formula & method & saturation magnetisation [T] \\
\hline
TbFeO3 (orthoferrite (perovskite), weak net moment of canted antiferromagnet, 298 K) & experiment & 0.0137 \\
Fe0.513Co0.487 & experiment & 2.45 \\
Ni (low-temperature limit) & experiment & 0.64 \\
NiFe1.93Al0.07O4 (polycrystal, 298 K) & experiment & 0.265 \\